Task: give the experimental result for TiC (298 K).
Answer: formation enthalpy -183.4 kJ/mol

Task: give the experimental result for SrO (Fm-3m, NaCl type, 298 K).
Answer: formation enthalpy -592 kJ/mol

Task: give the experimental result for HgS (β, cubic).
Answer: formation enthalpy -54 kJ/mol

Q: What formation enthalpy has been measured for TiN (face-centred cubic, 298 K)?
A: -336.6 kJ/mol.